Experimental results

## CaSO4 (anhydrite, along c)
Experimental results
static permittivity: 6.35

## KH2PO4 (at 2 MHz)
Experimental results
static permittivity: 31

## AlNbO4 (ceramic, at microwave frequency)
Experimental results
static permittivity: 12

## KCl (at 1 MHz, 298 K)
Experimental results
static permittivity: 4.75

## Al2O3 (alumina, approximate value, 298 K)
Experimental results
static permittivity: 8.8

## PbTiO3 (film, perovskite, polycrystalline, sputtered on Pt at 630 °C, 298 K)
Experimental results
static permittivity: 110

## As10Se6Te9 (amorphous)
Experimental results
static permittivity: 18.7

## ZnO (P63mc, wurtzite, approximate)
Experimental results
static permittivity: 8.15

## NaI (Fm-3m, NaCl structure, 500 Hz to 20 MHz, 300 K)
Experimental results
static permittivity: 7.31

## K0.5Na0.5NbO3 (ceramic, hot pressed, 298 K)
Experimental results
static permittivity: 500

## CaCO3 (R-3c, calcite, at about 100 Hz, along c)
Experimental results
static permittivity: 8.25

## Ba4Nd8.4Bi0.933Ti18O54 (ceramic, at microwave frequencies)
Experimental results
static permittivity: 84.1

## Al2O3
Experimental results
static permittivity: 10.1

## (Pb0.85La0.15)Ti0.9625O3 (film)
Experimental results
static permittivity: 210

## Zn1.8Ti0.16Zr0.64Fe0.4O4 (β)
Experimental results
static permittivity: 31

## SiO2 (quartz, one of three listed values)
Experimental results
static permittivity: 4.41

## SiO2 (amorphous, 10 kHz to 25 GHz, 298 K)
Experimental results
static permittivity: 3.82

## RbHSO4 (along a, 298 K)
Experimental results
static permittivity: 7

## Ge (at 9200 MHz, 300 K)
Experimental results
static permittivity: 16.2

## Al2O3 (R-3c, ceramic, α, at 10 GHz, 99.9% pure, grain size 15-45 um, 298 K)
Experimental results
static permittivity: 10.1

## Si3N4 (ceramic)
Experimental results
static permittivity: 9.2

## Sc2O3 (bixbyite)
Experimental results
static permittivity: 14

## K0.8Na0.2NbO3 (orthorhombic, clamped, poled along [001]C, multidomain, in the basal plane, 298 K)
Experimental results
static permittivity: 320

## Al2O3 (ceramic, 99.6% Al2O3 substrate, at 1 MHz)
Experimental results
static permittivity: 9.9

## ZnSiP2
Experimental results
static permittivity: 11.2

## In2Se3 (α, in the basal plane)
Experimental results
static permittivity: 16.68

## RbH2AsO4 (unclamped, along c)
Experimental results
static permittivity: 27

## ZnTe
Experimental results
static permittivity: 9.3

## Bi12GeO20 (sillenite, 298 K)
Experimental results
static permittivity: 40

## CaSr4Ta2TiO12 (ceramic, at 3.422 GHz)
Experimental results
static permittivity: 45

## SrLa2Mg2W2O12 (at microwave frequencies (GHz))
Experimental results
static permittivity: 22

## CdS (hexagonal, 298 K)
Experimental results
static permittivity: 9.1